Researchers measured Ti2AlC (300 K) and found that its resistivity is 39 μΩ cm.
When Fe (electrical conductivity) is measured, the resistivity is 9.62 μΩ cm.
Researchers measured YC2 (tetragonal) and found that its resistivity is 89 μΩ cm.
When Ag0.9494Pd0.0506 (273 K) is measured, the resistivity is 3.58 μΩ cm.
Researchers measured Al (293 K) and found that its resistivity is 2.5 μΩ cm.
When NbC (Fm-3m, ceramic, NaCl type) is measured, the resistivity is 51.1 μΩ cm.
When Na (printed as electrical conductivity, 273 K) is measured, the resistivity is 4.27 μΩ cm.
Researchers measured Pt0.949Ir0.051 (annealed, composition converted from wt%, 273.15 K) and found that its resistivity is 18.95 μΩ cm.
Researchers measured Bi (conductivity, direction of lowest conductivity, 300 K) and found that its resistivity is 129.9 μΩ cm.
When Ce (residual resistivity subtracted, 273.15 K) is measured, the resistivity is 79 μΩ cm.
When Co89Fe9B2 (film, fcc, electroless-deposited) is measured, the resistivity is 30 μΩ cm.
Researchers measured Ni0.81Fe0.19 (permalloy, nominal composition) and found that its resistivity is 20 μΩ cm.